Laboratory data

CdTe (77 K) by measurement -> band gap 1.55 eV
AlAs (F-43m, zinc blende, 300 K) by measurement -> band gap 2.2 eV
Zr3N4 (cubic) by measurement -> band gap 1.6 eV
AgBr (indirect, approximate, absorption edge fit, 1.8 K) by measurement -> band gap 2.71 eV
InAs0.38Sb0.62 (300 K) by measurement -> band gap 0.1 eV
SnTe (Fm-3m, rocksalt, direct) by measurement -> band gap 0.19 eV
In0.94Ga0.06As0.82Sb0.18 (film, emission peak, undoped n-type layer lattice-matched to GaSb, electroluminescence, 77 K) by measurement -> band gap 0.33 eV
Cu3V2O8 (hydrothermal sample, PVP-assisted) by measurement -> band gap 2.28 eV
MoTe2 (indirect, bulk) by measurement -> band gap 1.0 eV
CuInSe2 (I-42d, film, chalcopyrite, ion-beam sputtered) by measurement -> band gap 1.03 eV
CeRu4P12 (Im-3, filled skutterudite, resistivity) by measurement -> band gap 0.09 eV
Cu2O (direct, approximate, 298 K) by measurement -> band gap 2.1 eV
ZnS (Ag-activated scintillator, 300 K) by measurement -> band gap 3.6 eV
YbB66 (thermal gap from intrinsic conductivity, electrical conductivity vs temperature) by measurement -> band gap 1.27 eV
CuInSe2 (direct, n-type) by measurement -> band gap 1.0 eV
ZnS (near room temperature) by measurement -> band gap 3.6 eV
Si (Fd-3m, diamond, indirect, conductivity and mobility) by measurement -> band gap 1.09 eV
Si (film, radiation-damaged silicon on sapphire, 298 K) by measurement -> band gap 1.1 eV
Cs2Cd3Te4 by measurement -> band gap 2.5 eV
B (R-3m, β-rhombohedral, approximate) by measurement -> band gap 1.5 eV
Zn3P2 (α, direct) by measurement -> band gap 1.5 eV
GaSb (low temperature) by measurement -> band gap 0.81 eV
SrCu2O2 (approximate, p-type) by measurement -> band gap 3.3 eV
Si (rounded value) by measurement -> band gap 1.2 eV
Pb0.99Ge0.01Te (from two-band analysis, 53 K) by measurement -> band gap 0.21 eV
CuGaS2 (direct) by measurement -> band gap 2.4 eV
Al0.2Ga0.8As (300 K) by measurement -> band gap 1.67 eV
Gd2O3 (film) by measurement -> band gap 5.4 eV
Si (indirect, crystalline, 300 K) by measurement -> band gap 1.12 eV
Si (indirect, 300 K) by measurement -> band gap 1.12 eV
BiI3 (linear extrapolation to 0 K, 0 K) by measurement -> band gap 2.03 eV
ZrTe5 (3e+16 carriers per cm³, low-carrier sample A, magneto-optical transmission) by measurement -> band gap 0.01 eV